Reported measurements

formula	isomer shift (measured) [mm/s]
Fe3O4 (magnetite, relative to metallic iron; sextet with 465 kG field; mineral in coal, for Fe, 298 K)	0.65
FeAl (Pm-3m, B2, mean, relative to alpha-Fe, ordered alloy, for Fe)	0.28
FeOOH (Pnma, goethite, against metallic Fe, very high crystallinity, for Fe, 298 K)	0.37
GdFe3 (R-3m, PuNi3 type, h3 site, relative to sodium nitroprusside, for Fe, 4.2 K)	0.3
Al2Au (relative to Au metal, for Au, 4.2 K)	7.1
K2Ru(CN)5(NO) (centre shift relative to Ru metal, for Ru, 4.2 K)	-0.06
Xe2F11AuF6 (relative to 197Pt/Pt source, liquid helium temperature, for Au)	2.3
Au (dilute Fe impurity in the host metal, relative to alpha-Fe, for Fe)	0.64
SnO (relative to BaSnO3, for Sn, 78 K)	2.7
Eu2(SO4)3 (relative to Eu2O3, for Eu, 298 K)	-0.58
SnF2 (monoclinic, relative to alpha-Sn, for Sn)	1.4
NpNi2 (relative to NpAl2, for Np, 4.2 K)	-17